When PbSO4 (anglesite, specific gravity of mineral) is measured, the density is 6.4 g/cm³.
When Fe2O3 (hematite, given as specific gravity) is measured, the density is 5.26 g/cm³.
Researchers measured K2Pb2O3 (I213, cubic) and found that its density is 5.98 g/cm³.
When KAlSiO4 (kaliophyllite) is measured, the density is 2.61 g/cm³.
When Fe3(OH)3(AsO4)2(H2O)5 (ferrisymplesite) is measured, the density is 2.885 g/cm³.
Researchers measured NaAlSi3O8 (albite, 298 K) and found that its density is 2.62 g/cm³.
Researchers measured Al2O3 (α) and found that its density is 4 g/cm³.
When Cs (173 K) is measured, the density is 1.964 g/cm³.
When Mg3As2 (298 K) is measured, the density is 3.15 g/cm³.
When PbCuAsO4(OH) (duftite) is measured, the density is 6.19 g/cm³.
Researchers measured Se (red monoclinic) and found that its density is 4.5 g/cm³.
Researchers measured NaAl11O17 (β-Al2O3 type, hexagonal) and found that its density is 3.32 g/cm³.
Researchers measured Hg3Pb16Sb18S46 (marrucciite, monoclinic, calculated from X-ray cell) and found that its density is 6.013 g/cm³.
Researchers measured Au0.528Ag0.107Cu0.365 and found that its density is 15.2 g/cm³.
When LiBaF3 (293 K) is measured, the density is 5.237 g/cm³.
Researchers measured Na5Al5Si19O48(H2O)12 (C2/m, dachiardite) and found that its density is 2.16 g/cm³.
Researchers measured PbO2 (P42/mnm, plattnerite, calculated from unit cell) and found that its density is 9.63 g/cm³.
When Ca2SiB5O9(OH)5 (howlite, natural mineral aggregate) is measured, the density is 2.59 g/cm³.
Researchers measured Ca3Cr2(SiO4)3 (Ia-3d, garnet, given as specific gravity) and found that its density is 3.85 g/cm³.
Researchers measured Be3Al2Si6O18 (beryl, 298 K) and found that its density is 2.701 g/cm³.
When S (monoclinic (prismatic), specific gravity, given as a ratio to the octahedral form) is measured, the density is 1.91 g/cm³.
Researchers measured N4Se4 and found that its density is 4.2 g/cm³.
Researchers measured Lu3Al5O12 (Sc-doped) and found that its density is 6.7 g/cm³.
Researchers measured HgCl2 (Pnma) and found that its density is 5.42 g/cm³.
Researchers measured CdGaInS4 (trigonal, X-ray density) and found that its density is 4.455 g/cm³.
When SiC (ceramic, sintered and HIP-densified, 98% SiC, zero porosity) is measured, the density is 3.19 g/cm³.
When Mg3Sb2 is measured, the density is 4.09 g/cm³.
Researchers measured B (at STP) and found that its density is 2.34 g/cm³.
When Fe7S8 (pyrrhotite) is measured, the density is 4.662 g/cm³.
When AlO(OH) (made by steam hydration of Al2O3; neither diaspore nor boehmite) is measured, the density is 3.06 g/cm³.
Researchers measured U (γ, bcc, 1073 K) and found that its density is 18.06 g/cm³.
When BaI2(H2O)6 (P-3) is measured, the density is 2.61 g/cm³.